Measured properties

composition	refractive index (experimental)
FeF3 (at 525 nm, rhombohedral)	1.5
Na2MgAlF7 (at 589 nm, weberite, single listed index)	1.3
NaMg2CrSi3O10 (P-1, at 589 nm, krinovite, middle principal value)	1.7
Na3PO4(H2O)12 (at 589 nm, in the basal plane)	1.4